Laboratory data

Measurements on Ni (low-temperature limit) yield a saturation magnetisation of 0.64 T. By experiment, one obtains for Mn1.8Fe1.2O4 (88 K) a saturation magnetisation of 0.34 T. Measurements on Yb3Fe5O12 (Ia-3d, garnet, 298 K) yield a saturation magnetisation of 0.16 T. By experiment, one obtains for ZnFe2O4 (film, spinel, sputtered, annealed 400 C in air, nanocrystalline, cation-disordered, field in plane) a saturation magnetisation of 0.2 T. By experiment, one obtains for Gd0.7Y2.3Fe3.9Ga1.1O12 (film, garnet, epitaxial on (111) GGG, nominal composition) a saturation magnetisation of 0.01 T. By experiment, one obtains for Fe73Al5Ga2P10B6Si4 (amorphous) a saturation magnetisation of 1.1 T. By experiment, one obtains for Nd2Fe17N2.6 (nitrogen content approximate, 298 K) a saturation magnetisation of 1.7 T. By experiment, one obtains for Er3Fe5O12 (Ia-3d, garnet, 298 K) a saturation magnetisation of 0.12 T. By experiment, one obtains for Co (300 K) a saturation magnetisation of 1.7 T. Measurements on Fe2O3 (α, canted antiferromagnet, weak moment, 298 K) yield a saturation magnetisation of 0.003 T. Measurements on Fe (saturation flux density B_sat, 298 K) yield a saturation magnetisation of 2.2 T. By experiment, one obtains for Mn2Sn (at liquid air temperature) a saturation magnetisation of 0.59 T. Measurements on MnAl (P4/mmm, τ, L1_0) yield a saturation magnetisation of 0.75 T. Measurements on Fe0.923Si0.077 (4 wt% Si, saturation induction) yield a saturation magnetisation of 1.9 T. By experiment, one obtains for Fe80P13C7 (amorphous) a saturation magnetisation of 1.3 T. Measurements on Gd2Co17 (R-3m, Th2Zn17 type) yield a saturation magnetisation of 0.75 T. Measurements on Ni0.497Co0.003Cu0.12Zn0.4Fe1.98O4 (spinel, slightly oxygen-deficient, O4-δ) yield a saturation magnetisation of 0.51 T. By experiment, one obtains for Ni (polycrystal, soft-annealed, saturation induction) a saturation magnetisation of 0.6 T. Measurements on Y3In0.55Fe4.45O12 (Ia-3d, garnet, 293 K) yield a saturation magnetisation of 0.17 T. By experiment, one obtains for Co80Cr20 (film, approximate value) a saturation magnetisation of 0.5 T. Measurements on Fe (low-carbon iron, 0.03 wt% C, annealed, 298 K) yield a saturation magnetisation of 2.1 T. By experiment, one obtains for Co40Ni54P6 (film, electroless deposited recording film) a saturation magnetisation of 0.94 T. By experiment, one obtains for TmFeO3 (orthorhombically distorted perovskite) a saturation magnetisation of 0.014 T. Measurements on Fe (saturation induction Bs, pure iron) yield a saturation magnetisation of 2.2 T. Measurements on Fe (saturated flux density) yield a saturation magnetisation of 2.1 T. By experiment, one obtains for Fe (Im-3m, bcc) a saturation magnetisation of 2.1 T. By experiment, one obtains for MnFe2O4 (spinel, 293 K) a saturation magnetisation of 0.49 T. By experiment, one obtains for Fe73Al5Ga2P10B4C6 (amorphous) a saturation magnetisation of 1.1 T. Measurements on (Ni0.8Fe0.2)0.96Ho0.04 (film, 30 nm sputtered film on glass, Ta cap) yield a saturation magnetisation of 0.78 T. By experiment, one obtains for TbFeO3 (orthoferrite, weak net moment of canted antiferromagnet) a saturation magnetisation of 0.014 T. Measurements on Y3Fe5O12 (0 K) yield a saturation magnetisation of 0.25 T. By experiment, one obtains for Fe3O4 (Fd-3m, magnetite, bulk sample) a saturation magnetisation of 0.6 T.